- Al2O3 (thermally grown oxide): Poisson's ratio (lab-measured) 0.26
- Mg2Al4Si5O18 (ceramic, cordierite, density 2.3 g/cm3, not fully dense): Poisson's ratio (lab-measured) 0.21